Ru (298 K) by measurement -> standard entropy 6.8 cal/(mol K)
Gd2O3 (includes estimated entropy below lowest measured temperature, 298.15 K) by measurement -> standard entropy 36 cal/(mol K)
ZrBr2 (298 K) by measurement -> standard entropy 28 cal/(mol K)
PtTe2 (P-3m1, 298 K) by measurement -> standard entropy 29 cal/(mol K)
BN (298 K) by measurement -> standard entropy 3.5 cal/(mol K)
MgO (powder, finely divided) by measurement -> standard entropy 6.7 cal/(mol K)
NaAlSi3O8 (albite, 298 K) by measurement -> standard entropy 49 cal/(mol K)
Fe (298.16 K) by measurement -> standard entropy 6.5 cal/(mol K)
CdI2 (298 K) by measurement -> standard entropy 38 cal/(mol K)
KNO2 (rhombic, 298 K) by measurement -> standard entropy 36 cal/(mol K)
Th3P4 (298 K) by measurement -> standard entropy 53 cal/(mol K)
Na2MoO4 (298 K) by measurement -> standard entropy 38 cal/(mol K)
Sn (II) by measurement -> standard entropy 11 cal/(mol K)
SiO2 (amorphous, 298 K) by measurement -> standard entropy 12 cal/(mol K)
PbBr2 (PbCl2 type, 298 K) by measurement -> standard entropy 38 cal/(mol K)
Ca2SiO4 (β, 298 K) by measurement -> standard entropy 31 cal/(mol K)